composition	band gap (lab-measured) [eV]
CdTe (F-43m, zincblende, direct, 300 K)	1.53
Bi2Te3 (rhombohedral, optical absorption, 85 K)	0.17
BP (F-43m, zinc blende)	2.0
CdSe (hexagonal)	1.8
Si (Fd-3m, diamond, indirect, 220 K)	1.15
BaSnO3	3.0
PbTe (rock-salt)	0.33
Te (linear extrapolation to 0 K, conductivity and Hall effect, 0 K)	0.32
InAs (direct; n-type, n = 1-4e17 cm-3, optical absorption, 77 K)	0.4
SiC (R3m, 33R, exciton energy gap, 4.2 K)	3.0
PbWO4	4.7
V2O5	2.3
GaN	3.37
SiC (one of two polymorphs, 298 K)	2.3
Cs3Sb (Fm-3m, DO3)	1.6
InAs (Varshni fit extrapolated to 0 K, 0 K)	0.4